Reported measurements

Ni (293 K) was studied experimentally, and its heat capacity equals 26.3 J/(mol K).

As measured, TaC (Fm-3m, rock salt) is found to have a heat capacity of 36.6 J/(mol K).

TiH2 (298.16 K) was studied experimentally, and its heat capacity equals 30.69 J/(mol K).

Sb2S3 was studied experimentally, and its heat capacity equals 119.5 J/(mol K).